## V (mean up to 100 C)
Measured results
linear thermal expansion coefficient: 7.7 10⁻⁶/K

## Nd (α, along c, 298 K)
Measured results
linear thermal expansion coefficient: 13.5 10⁻⁶/K

## Ti2CS (Ti4C2S2 type, along a, 298 to 1222 K)
Measured results
linear thermal expansion coefficient: 8.55 10⁻⁶/K

## CdTe (200 K)
Measured results
linear thermal expansion coefficient: 3.9 10⁻⁶/K